Ca0.67Nd0.33Ti0.67Al0.33O3 (ceramic, at microwave frequency) by measurement -> static permittivity 42